Experimental results

InSb (parallel to [110], heavy holes) was studied experimentally, and its hole mass equals 0.42 m_e.

InAs (heavy holes) was studied experimentally, and its hole mass equals 0.3 m_e.

As measured, Cu2SnS3 is found to have a hole mass of 1.8 m_e.

As measured, InSb (heavy holes) is found to have a hole mass of 0.47 m_e.

GaAs (F-43m, zincblende, heavy holes, 300 K) was studied experimentally, and its hole mass equals 0.51 m_e.

Ge (unirradiated, light holes, 4.2 K) was studied experimentally, and its hole mass equals 0.041 m_e.

As measured, Ge (averaged mass, 4 K) is found to have a hole mass of 0.37 m_e.

GaP (F-43m, zincblende, heavy holes) was studied experimentally, and its hole mass equals 0.54 m_e.

As measured, PbSe (1e+19 carriers per cm³, density-of-states, per valley (4 valleys), p-type, 300 K) is found to have a hole mass of 0.13 m_e.

As measured, InSb (heavy hole, along [111], 20 K) is found to have a hole mass of 0.44 m_e.

Ge (density-of-states, as used for carrier concentration) was studied experimentally, and its hole mass equals 0.37 m_e.

Si (split-off) was studied experimentally, and its hole mass equals 0.29 m_e.

GaSb (along [111], heavy holes) was studied experimentally, and its hole mass equals 0.43 m_e.

As measured, Sb2Te3 (R-3m, trigonal, density-of-states) is found to have a hole mass of 0.34 m_e.

As measured, GaAs (density-of-states, 300 K) is found to have a hole mass of 0.54 m_e.

As measured, InP (cubic, light holes) is found to have a hole mass of 0.12 m_e.

As measured, ZnSe (F-43m, zincblende, light holes) is found to have a hole mass of 0.145 m_e.

GaAs (cubic, heavy holes) was studied experimentally, and its hole mass equals 0.53 m_e.

As measured, GaP (density-of-states, 300 K) is found to have a hole mass of 0.54 m_e.

As measured, GaAs (single effective mass) is found to have a hole mass of 0.5 m_e.

InP (split-off band) was studied experimentally, and its hole mass equals 0.21 m_e.

As measured, GaP (F-43m, zincblende, split-off) is found to have a hole mass of 0.34 m_e.

Mn15Si26 (corrected for MnSi precipitates, along [100], 600 K) was studied experimentally, and its hole mass equals 11 m_e.

As measured, CdS (P63mc, wurtzite, uppermost valence band, in the basal plane) is found to have a hole mass of 0.7 m_e.

CdSe (P63mc, wurtzite, valence band v1, in the basal plane) was studied experimentally, and its hole mass equals 0.45 m_e.

As measured, Ga0.47In0.53As is found to have a hole mass of 0.4 m_e.

Si (density-of-states, 500 K) was studied experimentally, and its hole mass equals 1.29 m_e.

As measured, ZnTe (F-43m, zinc blende, single value) is found to have a hole mass of 0.6 m_e.

As measured, Mn15Si26 (along [001], 600 K) is found to have a hole mass of 15 m_e.

As measured, Ge (magnetic field along [001], heavy holes) is found to have a hole mass of 0.28 m_e.

As measured, GaP (mean value) is found to have a hole mass of 0.5 m_e.

As measured, GaAs (p-type, cyclotron mass, B along [100], heavy holes, 77 K) is found to have a hole mass of 0.465 m_e.